In the laboratory, Cu (300 K) shows a density of 8.9312 g/cm³.

In the laboratory, Eu5In2Sb6 (orthorhombic) shows a density of 6.77 g/cm³.